Laboratory data

CdSe (component for shear acoustic mode, 300 K) by measurement -> static permittivity 9.5
CdTe (low frequency) by measurement -> static permittivity 11
Zn2SiO4 (ceramic, microwave frequency) by measurement -> static permittivity 6.6
La6Mg4Ta2W2O24 (ceramic, microwave frequency, sintered at 1350 C) by measurement -> static permittivity 25
La2Ti2O7 (ceramic, at 7.8 GHz) by measurement -> static permittivity 47
Sr2HoSbO6 (tetragonal, at 1 MHz) by measurement -> static permittivity 11
ErNbO4 (ceramic, at microwave frequency) by measurement -> static permittivity 17
BaTiO3 (tetragonal perovskite, along a) by measurement -> static permittivity 3000
Ge (approximate, lattice part without free carriers, 298 K) by measurement -> static permittivity 16
Si (at 10 GHz, 1 kohm cm) by measurement -> static permittivity 12
Ca(Nd0.5Ta0.5)O3 (ceramic, perovskite, microwave frequency) by measurement -> static permittivity 24
Ba0.9Ca0.1Ti0.84Zr0.16O3 (ceramic) by measurement -> static permittivity 4800